{"formula": "Al2O3 (ceramic, 99% Al2O3 substrate ceramic)", "source": "lab-measured", "Young's modulus [GPa]": 390}
{"formula": "Co", "source": "lab-measured", "Young's modulus [GPa]": 208}
{"formula": "Ni (commercial purity, typical)", "source": "lab-measured", "Young's modulus [GPa]": 207}
{"formula": "V", "source": "lab-measured", "Young's modulus [GPa]": 137.29}
{"formula": "Ru (298 K)", "source": "lab-measured", "Young's modulus [GPa]": 469}
{"formula": "AlN (whisker, along its axis)", "source": "lab-measured", "Young's modulus [GPa]": 344}
{"formula": "Ti (polycrystal, α, commercially pure Grade 1, annealed)", "source": "lab-measured", "Young's modulus [GPa]": 100}
{"formula": "TiB2 (hexagonal)", "source": "lab-measured", "Young's modulus [GPa]": 500}
{"formula": "Mg70Ca10Al20 (amorphous, metallic glass ribbon)", "source": "lab-measured", "Young's modulus [GPa]": 35}
{"formula": "SiC (film, polished, 20 nm indentation depth)", "source": "lab-measured", "Young's modulus [GPa]": 395}
{"formula": "Sc (polycrystal, 298 K)", "source": "lab-measured", "Young's modulus [GPa]": 78}
{"formula": "Ta (polycrystal, 293 K)", "source": "lab-measured", "Young's modulus [GPa]": 172}
{"formula": "ZrO2 (ceramic, tetragonal, yttria-stabilised (Y-TZP))", "source": "lab-measured", "Young's modulus [GPa]": 200}
{"formula": "SiC (β, cubic)", "source": "lab-measured", "Young's modulus [GPa]": 400}
{"formula": "Cu (373 K)", "source": "lab-measured", "Young's modulus [GPa]": 131}
{"formula": "Nb2AlC (polycrystal)", "source": "lab-measured", "Young's modulus [GPa]": 286}
{"formula": "Ir (fcc, 298 K)", "source": "lab-measured", "Young's modulus [GPa]": 549}
{"formula": "H2O (ice, length normal to freezing surface, along c, 238 K)", "source": "lab-measured", "Young's modulus [GPa]": 10.89}
{"formula": "SiC (film, polycrystalline, equiaxed (110)- and (111)-textured grains)", "source": "lab-measured", "Young's modulus [GPa]": 456}
{"formula": "LiAlSiO4 (β, from measured elastic compliances, 1/s11, in the basal plane)", "source": "lab-measured", "Young's modulus [GPa]": 112}
{"formula": "MgO (Fm-3m, NaCl type, along [111])", "source": "lab-measured", "Young's modulus [GPa]": 343}
{"formula": "Fe (along [111])", "source": "lab-measured", "Young's modulus [GPa]": 280}
{"formula": "Cu (polycrystal, 298 K)", "source": "lab-measured", "Young's modulus [GPa]": 127.3}
{"formula": "Si3N4 (ceramic, unreinforced matrix, 100% dense)", "source": "lab-measured", "Young's modulus [GPa]": 300}
{"formula": "Co0.4Ni0.6 (film, electrodeposited)", "source": "lab-measured", "Young's modulus [GPa]": 199.07}
{"formula": "BaTiO3", "source": "lab-measured", "Young's modulus [GPa]": 113}
{"formula": "SiC (film, polycrystalline, chemical vapor deposited)", "source": "lab-measured", "Young's modulus [GPa]": 436}
{"formula": "U (polycrystal, annealed, 298 K)", "source": "lab-measured", "Young's modulus [GPa]": 207}
{"formula": "LaPO4 (monazite)", "source": "lab-measured", "Young's modulus [GPa]": 133}
{"formula": "Cd (sand cast)", "source": "lab-measured", "Young's modulus [GPa]": 55}
{"formula": "Mg75Cu15Gd10 (amorphous, metallic glass)", "source": "lab-measured", "Young's modulus [GPa]": 50}
{"formula": "Fe (approximate)", "source": "lab-measured", "Young's modulus [GPa]": 215.75}